Values from experiment

- KH2PO4 (at 0.98 GHz, along a, 298 K): static permittivity (measured) 42.5
- SiO2 (amorphous, film, approximate value): static permittivity (measured) 4
- Bi12MnO20 (ceramic, microwave frequency, slightly oxygen-deficient): static permittivity (measured) 39.4
- NaNO2 (orthorhombic, clamped, along axis 3): static permittivity (measured) 4.18
- RbI (Fm-3m, NaCl structure, at 1.6 kHz, 298 K): static permittivity (measured) 4.69
- SiO2 (amorphous, low frequency): static permittivity (measured) 3.9
- SiC (at low temperatures): static permittivity (measured) 10.2
- LiIO3 (α, neither constant stress nor constant strain, along a, 273 K): static permittivity (measured) 8.25
- S (slowly varying field, along c): static permittivity (measured) 4.73
- BaF2 (Fm-3m, fluorite, 200 K): static permittivity (measured) 7.16
- Rb6Sb4(SO4)3F12 (P3, along a): static permittivity (measured) 8.7
- NaBr (Fm-3m, NaCl structure, 350 K): static permittivity (measured) 6.39
- Mg2SiO4 (ceramic, at 9-16 GHz, 97.3% dense): static permittivity (measured) 7
- SiO2 (quartz, in the basal plane): static permittivity (measured) 4.32
- ZnTe (F-43m, zincblende): static permittivity (measured) 9.86
- Bi0.5Pb0.5Gd0.05Fe0.45Ti0.5O3 (ceramic, tetragonal perovskite, at 10 kHz, 298 K): static permittivity (measured) 157.35
- TiO2 (P42/mnm, ceramic, rutile, at 1 MHz, 297 K): static permittivity (measured) 96
- LiH3(SeO3)2 (component eps22, 298 K): static permittivity (measured) 12.9
- ZnS (F-43m, sphalerite, mineral): static permittivity (measured) 8.3
- PbSc0.285Nb0.285Ti0.43O3 (ceramic, constant stress, near morphotropic phase boundary): static permittivity (measured) 2500
- LiNbO3 (unclamped, in the basal plane): static permittivity (measured) 85.2
- BaTa2O6 (film): static permittivity (measured) 22
- Nd3Ga5O12 (Ia-3d, garnet, 298 K): static permittivity (measured) 12.19
- LiNbO3 (clamped, in the basal plane): static permittivity (measured) 46.5